Measured properties

compound & method & melting point [°C] \\
\hline
CoCl2 & experiment & 737 \\
HfO2 & experiment & 2760 \\
Zn (hcp) & experiment & 419.5 \\
Zn (hexagonal) & experiment & 419 \\
La2Ge2S7 (congruent) & experiment & 1071 \\
TaC (melting or dissociation, not distinguished) & experiment & 3880 \\
AmCl3 (hexagonal) & experiment & 715 \\
Cr2N & experiment & 1590 \\